Laboratory data

| compound | density [g/cm³], lab-measured |
|---|---|
| Mg2SiO4 | 3.3 |
| Ag3AsS3 | 5.6 |
| Co(ClO4)2(H2O)6 (P6/mmm) | 2.2 |
| LiMn2O4 (Fd-3m, spinel, theoretical density) | 4.2 |
| Nb2Be19 (hexagonal, theoretical density) | 3.1 |
| Cu (polycrystal, hard-drawn wire) | 8.9 |
| BeO (ceramic, 99.9% pure, 0.6% porosity) | 3 |
| Na2CO3 (at STP) | 2.5 |
| CaCO3 (aragonite, 298 K) | 2.9 |
| LuAlO3 (perovskite, Ce-doped scintillator) | 8.3 |
| BaHgSnS4 (orthorhombic, directly measured density) | 5 |
| K2SnCl6 (cubic) | 2.7 |
| Cu2S (chalcocite) | 5.5 |
| Mg2Si (cubic, 298 K) | 2 |
| Pu (δ', 750 K) | 16 |
| CuB(CN)4 (from X-ray cell) | 1.8 |
| Rb (110 K) | 1.6 |
| ZnS (sphalerite, mean value for mineral) | 4.2 |
| LiI | 4.1 |
| Ca3Si3O8(OH)2 (rosenhahnite) | 2.9 |
| Np (α) | 20 |
| Na2ZrCl6 | 2.3 |
| Cr2N (hexagonal) | 6.5 |
| Be3Al2Si6O18 (beryl, synthetic aquamarine, hydrothermal) | 2.7 |
| SrBr2(H2O)6 | 2.4 |
| Ni2O3 | 4.8 |
| Fe0.764Al0.236 (13 wt% Al) | 6.7 |
| CaCO3 (R-3c, calcite, specific gravity) | 2.7 |
| PbSiO3 (alamosite) | 6.5 |
| Bi4Ti3O12 (orthorhombic) | 7.8 |
| SrTiO3 (293 K) | 5.1 |
| SiC (hexagonal) | 3.2 |